Experiments find that Cs2O2 (powder) has a unit cell of a = 4.32 Å, b = 7.52 Å, c = 6.43 Å.

Experiments find that Zr0.7Hf0.3MgMo3O12 (powder, orthorhombic, 298 K) has a unit cell of a = 9.58 Å, b = 9.5 Å, c = 13.18 Å.

Experiment gives CaMn(SiO3)2 (johannsenite (diopside type), 298 K) a unit cell of c = 5.27 Å.

Experiments find that Al3Ti (tetragonal) has a unit cell of a = 3.85 Å.